Values from experiment

[measured] Rb2O (Fm-3m, fluorite type, for Rb-O): bond length = 2.92 Å
[measured] CaMg(CO3)2 (R-3, dolomite, for Mg-O): bond length = 2.087 Å